[experimental] LiN2H3BH3 (Pbca, β, for N-N, 298 K): bond length = 1.495 Å
[experimental] GdSrAlO4 (apical O along c, mixed Gd/Sr site average, for Gd-O, along c): bond length = 2.48 Å